Experimental results

- FeNi3 (Pm-3m, Cu3Au (L1_2) type, ordered, approximate, 298 K): magnetic anisotropy constant (lab-measured) -0.003 MJ/m³
- Ni0.25Fe2.75O4 (295 K): magnetic anisotropy constant (lab-measured) -0.0072 MJ/m³
- Co0.25Pt0.75 (film, disordered fcc, perpendicular anisotropy energy, (111)-textured 200 Å-class film grown at 200 °C on Pt underlayer): magnetic anisotropy constant (lab-measured) 0.25 MJ/m³
- BaFe12O19 (P63/mmc, magnetoplumbite (M-type), K1, uniaxial, easy axis c, 293 K): magnetic anisotropy constant (lab-measured) 0.33 MJ/m³
- Co3Pt (K1): magnetic anisotropy constant (lab-measured) 2 MJ/m³
- Fe (bcc): magnetic anisotropy constant (lab-measured) 0.05 MJ/m³
- BaFe12O19 (M-type hexaferrite, K1, uniaxial, approximate, along c, 300 K): magnetic anisotropy constant (lab-measured) 0.32 MJ/m³
- La0.7Sr0.3MnO3 (rhombohedral perovskite): magnetic anisotropy constant (lab-measured) -0.002 MJ/m³
- Gd (hcp, 4.2 K): magnetic anisotropy constant (lab-measured) -0.085 MJ/m³
- Co0.03Ni0.97 (K1; composition in %, 293 K): magnetic anisotropy constant (lab-measured) -0.001 MJ/m³
- Fe3O4 (cubic, 298 K): magnetic anisotropy constant (lab-measured) -0.011 MJ/m³
- Sm0.6Gd0.4Co5 (298 K): magnetic anisotropy constant (lab-measured) 7.7 MJ/m³
- MnAl (tetragonal): magnetic anisotropy constant (lab-measured) 1.7 MJ/m³
- Fe (Im-3m, powder, bcc, acicular recording particles): magnetic anisotropy constant (lab-measured) 0.044 MJ/m³
- Co0.0225Mg0.75Mn0.53Fe1.71O3.9825 (Fd-3m, spinel, K1, 293 K): magnetic anisotropy constant (lab-measured) -0.0028 MJ/m³
- Y3Fe5O12 (garnet, cubic K1, 4.2 K): magnetic anisotropy constant (lab-measured) -0.00248 MJ/m³
- Fe (bcc, K1): magnetic anisotropy constant (lab-measured) 0.046 MJ/m³
- MnGa (P4/mmm, film, L1_0, perpendicular anisotropy, 20 nm thick film on Fe buffer): magnetic anisotropy constant (lab-measured) 0.93 MJ/m³
- Co0.3Fe0.7 (nominal composition, 298 K): magnetic anisotropy constant (lab-measured) 0.0102 MJ/m³
- Sm2Fe17N3 (slightly nitrogen-deficient, N3-delta, 373 K): magnetic anisotropy constant (lab-measured) 6.6 MJ/m³
- NiFe2O4 (cubic ferrite, 77 K): magnetic anisotropy constant (lab-measured) -0.0087 MJ/m³
- YCo5 (hexagonal): magnetic anisotropy constant (lab-measured) 7.4 MJ/m³
- Ti0.18Fe2.82O4 (K1, 200 K): magnetic anisotropy constant (lab-measured) -0.0251 MJ/m³
- Co88Cr8Ta4 (film, Ku, single-crystal (10.0) film on MgO(110) with Cr or CrTi underlayer, 290 K): magnetic anisotropy constant (lab-measured) 0.22 MJ/m³
- Y3Fe5O12 (295 K): magnetic anisotropy constant (lab-measured) -0.00062 MJ/m³
- Fe0.938Si0.062 (3.2 wt% Si, 298 K): magnetic anisotropy constant (lab-measured) 0.036 MJ/m³
- Ba3Co2Fe24O41 (Z-type hexaferrite): magnetic anisotropy constant (lab-measured) -0.18 MJ/m³
- Mg0.5Fe2.5O4 (295 K): magnetic anisotropy constant (lab-measured) -0.00575 MJ/m³
- CoPt (L1_0, 298 K): magnetic anisotropy constant (lab-measured) 4.9 MJ/m³
- Fe0.35Ni0.65 (fcc, K1; nominal composition, 287 K): magnetic anisotropy constant (lab-measured) 0.00144 MJ/m³
- Ga0.144Fe2.837O4 (K1, 290 K): magnetic anisotropy constant (lab-measured) -0.0114 MJ/m³
- Co (hcp, K1, uniaxial, 0 K): magnetic anisotropy constant (lab-measured) 0.76 MJ/m³